Reported measurements

PbAl2Br8 | lab-measured | melting point 274 °C
Ga2O3 (C2/m, β, approximate) | lab-measured | melting point 1800 °C
CoGa (Pm-3m, B2) | lab-measured | melting point 1200 °C
Sn (tetragonal) | lab-measured | melting point 232 °C
Fe (bcc) | lab-measured | melting point 1537 °C
TaF5 (monoclinic) | lab-measured | melting point 95.1 °C
ZnGa2Se4 (incongruent) | lab-measured | melting point 1132 °C
CdGa2Se4 (congruent) | lab-measured | melting point 953 °C